Reported measurements

When KNiGa2(PO4)3(H2O)2 (monoclinic, 150 K) is measured, the monoclinic angle β is 107.68 °.
Researchers measured Sm2GeO5 (Q1 type, monoclinic) and found that its monoclinic angle β is 108 °.
When Mg4.7Fe2.3Si8O22(OH)2 (cummingtonite) is measured, the monoclinic angle β is 101.92 °.
When CdTiO3 (perovskite, distorted perovskite, multiple cell) is measured, the monoclinic angle β is 91.2 °.